Measured properties

compound & method & density [g/cm³] \\
\hline
Na0.04Ca0.96Al1.96Si2.04O8 (anorthite, 298 K) & experiment & 2.8 \\
PbCrO4 (P21/c, crocoite, from unit cell) & experiment & 6.1 \\
HfS2 (hexagonal) & experiment & 6 \\
MoNb15O40F (C2, directly measured) & experiment & 4.5 \\
Sn (white, 298 K) & experiment & 7.3 \\
Ag1.33Pb1.33Sb1.33Te4 (tetragonal, calculated from X-ray cell) & experiment & 7.6 \\
YB6 & experiment & 3.7 \\
FeO(OH) (goethite (α)) & experiment & 4.4 \\
As2S3 (orpiment, given as specific gravity) & experiment & 3.5 \\
KNO3 (Pnma, niter) & experiment & 2.1 \\
NaH2PO4(H2O)2 (orthorhombic, 298 K) & experiment & 1.9 \\
BaPd(OH)4(H2O) (orthorhombic) & experiment & 3.9 \\
Mn5(AsO3OH)2(AsO4)2(H2O)10 (P-1, geigerite, measured specific gravity) & experiment & 3 \\
Be3Al2Si6O18 (P6/mcc, beryl, hydrothermally grown, contains channel water and Na, 298 K) & experiment & 2.7 \\
SiC (β) & experiment & 3.2 \\
Na2Ti2Si2O9 (Pbcn, lorenzenite) & experiment & 3.4 \\
SrSO4 (celestite, specific gravity) & experiment & 4 \\
TiO2 (P42/mnm, rutile, given as specific gravity) & experiment & 4.2 \\
LiFePO4 (Pnma, olivine, theoretical (X-ray) density) & experiment & 3.6 \\
Ca3Cr2Si3O12 (uvarovite) & experiment & 3.8 \\
CaWO4 (I41/a, scheelite, calculated from X-ray cell) & experiment & 6.1 \\
UO2CO3(H2O) (blatonite) & experiment & 4 \\
Re2B5 & experiment & 13 \\
Y2O3 (theoretical (fully dense) density) & experiment & 5 \\